Experiment gives V (373 K) a thermal conductivity of 31 W/(m K).
Experiments find that MgAl2O4 (spinel, single crystal or low-porosity sintered, 373 K) has a thermal conductivity of 15.1 W/(m K).